| formula | volume thermal expansion coefficient [10⁻⁶/K], experimental |
|---|---|
| Na (solid at the melting point) | 220 |
| K0.7Na0.3AlSi3O8 (I4/m, hollandite-I, zero-pressure value from P-V-T fit, assumed temperature-independent, 300 to 1700 K) | 29 |
| Mn (three times linear coefficient) | 69 |
| SiO2 (stishovite) | 14 |